Measured properties

| compound | formation enthalpy [kcal/mol], measured |
|---|---|
| MnTe (298 K) | -26.6 |
| NdBi (Fm-3m, NaCl type) | -53.2 |
| La2O3 (298 K) | -447 |
| Cs2SO4 (298 K) | -339.38 |